- P (black, 298 K): standard entropy (experimental) 23 J/(mol K)
- SrO2: standard entropy (experimental) 54 J/(mol K)
- Mg (hcp, 298 K): standard entropy (experimental) 32.23 J/(mol K)
- Mn3(PO4)2 (298 K): standard entropy (experimental) 300 J/(mol K)
- ZrI4: standard entropy (experimental) 268.19 J/(mol K)
- SrBi2Ta2O9 (298.15 K): standard entropy (experimental) 339.2 J/(mol K)
- BiI3 (trigonal): standard entropy (experimental) 234 J/(mol K)
- SiO2 (low cristobalite, 298 K): standard entropy (experimental) 43.4 J/(mol K)
- Na2B4O7 (triclinic, 298 K): standard entropy (experimental) 190 J/(mol K)
- RbCl (cubic, 298 K): standard entropy (experimental) 95.2 J/(mol K)
- Ca2SiO4 (β, 298 K): standard entropy (experimental) 127.61 J/(mol K)
- Th (α, cubic): standard entropy (experimental) 53 J/(mol K)
- Al2Si2O5(OH)4 (kaolinite, 298 K): standard entropy (experimental) 203.7 J/(mol K)
- GeO (brown form, 298.15 K): standard entropy (experimental) 50 J/(mol K)
- CdSe (α, second law evaluation, 298.15 K): standard entropy (experimental) 85 J/(mol K)
- NH4H2PO4 (298 K): standard entropy (experimental) 152 J/(mol K)